Values from experiment

## GaAs ((110) face, 1e+17 carriers per cm³, n-type, metal deposited as clusters on Xe buffer layer, about 35 A coverage, approximate metal-independent value, with Ga)
Experimental results
Schottky barrier for electrons: 320 meV

## MoS2 (approximate, three layers thick, transistor contact, with Al)
Experimental results
Schottky barrier for electrons: 7 meV